According to lab measurements, GeO2 (tetragonal, 298 K) has a standard entropy of 40 J/(mol K).

In the laboratory, PbSe (298 K) shows a standard entropy of 102.5 J/(mol K).

According to lab measurements, Er (P63/mmc, hcp, 298 K) has a standard entropy of 73.19 J/(mol K).

In the laboratory, KHSO4 (298.15 K) shows a standard entropy of 138.1 J/(mol K).

According to lab measurements, FeBr3 (298 K) has a standard entropy of 173.6 J/(mol K).

According to lab measurements, V2O5 (298.15 K) has a standard entropy of 130.55 J/(mol K).

In the laboratory, CaF2 shows a standard entropy of 68.87 J/(mol K).

According to lab measurements, TlI (298 K) has a standard entropy of 128 J/(mol K).

In the laboratory, Co (α, 298.15 K) shows a standard entropy of 30.04 J/(mol K).

In the laboratory, Sn (I41/amd, white, 298 K) shows a standard entropy of 52 J/(mol K).

In the laboratory, ZrC (298 K) shows a standard entropy of 33.3 J/(mol K).

In the laboratory, NH4HSe shows a standard entropy of 96.65 J/(mol K).

In the laboratory, Cr23C6 (298.15 K) shows a standard entropy of 608.7 J/(mol K).

According to lab measurements, K2CuCl4(H2O)2 has a standard entropy of 355.43 J/(mol K).

In the laboratory, Fe3O4 (298.15 K) shows a standard entropy of 146.44 J/(mol K).

In the laboratory, Bi (R-3m, α-As type, 298 K) shows a standard entropy of 56.735 J/(mol K).